Measured properties

In the laboratory, SiO2 (C2221, at 589 nm, α-tridymite) shows a birefringence of 0.003. In the laboratory, K2Fe(SeO4)2(H2O)6 (at 589 nm, monoclinic Tutton's salt) shows a birefringence of 0.025. According to lab measurements, BeMg3Al8O16 (at 589 nm, taaffeite) has a birefringence of 0.004. According to lab measurements, KAlSi3O8 (at 589 nm, microcline) has a birefringence of 0.01. According to lab measurements, CaMgSi2O6 (diopside, natural gem material) has a birefringence of 0.029. According to lab measurements, SiO2 (at 550 nm, quartz) has a birefringence of 0.00918. According to lab measurements, Ag3AsS3 (at 589 nm, proustite) has a birefringence of 0.3. In the laboratory, Be3Al2(SiO3)6 (at 589 nm, beryl, natural gem, pink variety) shows a birefringence of 0.008. In the laboratory, Al(OH)3 (at 589 nm, gibbsite) shows a birefringence of 0.02. In the laboratory, CaSiO3 (wollastonite) shows a birefringence of 0.021. In the laboratory, Na2Ca(SO4)2 (at 589 nm, glauberite) shows a birefringence of 0.021. In the laboratory, Al2SiO5 (at 589 nm, kyanite) shows a birefringence of 0.015.